Reported measurements

As measured, Ni (2p3/2, metallic Ni, for Ni) is found to have a core-level binding energy of 852.7 eV.